In the laboratory, Sn (tetragonal, for Ag, in the basal plane) shows an activation energy of diffusion of 18 kcal/mol.
In the laboratory, Pd0.5Ag0.5 (for T) shows an activation energy of diffusion of 8.4 kcal/mol.
According to lab measurements, Th (polycrystal, alpha, for U, 973 to 1153 K) has an activation energy of diffusion of 79 kcal/mol.
In the laboratory, V (polycrystal, for C, 333 to 438 K) shows an activation energy of diffusion of 27 kcal/mol.
According to lab measurements, Cu (interdiffusion, zero Si limit, for Si, 973 to 1073 K) has an activation energy of diffusion of 40 kcal/mol.
In the laboratory, Ag0.472Mg0.528 (Pm-3m, B2, for Ag, 773 to 973 K) shows an activation energy of diffusion of 37 kcal/mol.
In the laboratory, Na2Si9O19 (amorphous, glass, self-diffusion, for Na, 573 to 773 K) shows an activation energy of diffusion of 17 kcal/mol.
In the laboratory, W (for W) shows an activation energy of diffusion of 153 kcal/mol.
In the laboratory, NbC (approximate, within the NbC homogeneity range, for C, 2773 to 2973 K) shows an activation energy of diffusion of 76 kcal/mol.
According to lab measurements, KAlSi3O8 (orthoclase, for K) has an activation energy of diffusion of 68 kcal/mol.
According to lab measurements, Zn (preliminary, for Zn, in the basal plane, 573 to 693 K) has an activation energy of diffusion of 25 kcal/mol.
In the laboratory, Ge (for O) shows an activation energy of diffusion of 46 kcal/mol.
In the laboratory, Fe (polycrystal, α and δ, for Be, 1073 to 1773 K) shows an activation energy of diffusion of 52 kcal/mol.
In the laboratory, Ag0.782Pd0.218 (for Ag, 988 to 1215 K) shows an activation energy of diffusion of 44 kcal/mol.
In the laboratory, In (for In, along c, 317 to 417 K) shows an activation energy of diffusion of 19 kcal/mol.
In the laboratory, Sn0.0275Zr0.9725 (polycrystal, for Zr, 1013 to 1100 K) shows an activation energy of diffusion of 64 kcal/mol.